formula & method & formation enthalpy [kcal/mol] \\
\hline
La2O3 (298 K) & experiment & -430 \\
TlSe (298 K) & experiment & -15 \\
Cu0.65Al0.35 (γ-brass type, 298 K) & experiment & -5.5 \\
NbOCl3 & experiment & -213 \\
NiSO4 (298 K) & experiment & -208 \\
LaS (298 K) & experiment & -109 \\
CaCrO4 & experiment & -337 \\
Zn(OH)2 & experiment & -156 \\
FeS2 (298 K) & experiment & -43 \\
Na2S2O6(H2O)2 (298 K) & experiment & -542 \\
K2CO3 & experiment & -274 \\
LiReO4(H2O) (298 K) & experiment & -325 \\
B2S3 (298 K) & experiment & -57 \\
SnS (298 K) & experiment & -24 \\
AlH3 (hexagonal, 298 K) & experiment & -2.8 \\
Re3Si (298 K) & experiment & -13 \\
Na2B4O7(H2O)5 (298 K) & experiment & -1140 \\
Mg3N2 (from heat of explosion of lead azide-metal powder mixtures) & experiment & -111 \\
Mn(ClO4)2(H2O)6 (298 K) & experiment & -526 \\
MnCl2 (298 K) & experiment & -112 \\
CdTe (F-43m, zincblende) & experiment & -22 \\
DyBi (Fm-3m, NaCl type) & experiment & -45 \\
Ba(NH2)2 (298 K) & experiment & -79 \\
CaF2 (298 K) & experiment & -290 \\